Gap
- BaZnSnSe4: 1.88 eV
- Al2SiO5: 9.4 eV